Measured properties

UO3 (α, hexagonal, orthohexagonal cell axes) by measurement -> unit cell a = 6.87 Å, b = 3.97 Å, c = 4.17 Å
AgGa0.7In0.3Se2 (chalcopyrite) by measurement -> unit cell a = 6.02 Å, c = 11.13 Å
CdI2 (P-3m1, CdI2 type) by measurement -> unit cell a = 4.25 Å
Sm2S3 (I-43d, film, Th3P4 type, polycrystalline film) by measurement -> unit cell a = 8.44 Å
MoNi3 (oP8) by measurement -> unit cell a = 5.06 Å
Fe2F5(H2O)2 (inverse weberite, 298 K) by measurement -> unit cell a = 7.48 Å
La1.6Sr0.4NiO3.47 (powder, oxygen-deficient K2NiF4 type) by measurement -> unit cell a = 3.87 Å, b = 3.72 Å, c = 12.77 Å
BaLaFe2O5.91 (Pm-3m, powder, perovskite, 5 K) by measurement -> unit cell a = 3.93 Å
Li3AuO3 (tetragonal) by measurement -> unit cell a = 9.11 Å, c = 3.58 Å
Ca4Bi6O13 (powder) by measurement -> unit cell a = 5.93 Å, b = 17.35 Å, c = 7.22 Å
BaSO4 (orthorhombic) by measurement -> unit cell a = 8.87 Å, b = 5.45 Å, c = 7.15 Å
MgB4 (orthorhombic) by measurement -> unit cell a = 5.46 Å, b = 7.47 Å, c = 4.43 Å
Sb2O3 (valentinite) by measurement -> unit cell a = 4.93 Å, b = 12.48 Å, c = 5.43 Å
DyB66 by measurement -> unit cell a = 23.45 Å
La0.66Ca0.33MnO3 (perovskite, perovskite subcell) by measurement -> unit cell a = 3.86 Å
GdB100 (cubic) by measurement -> unit cell a = 23.47 Å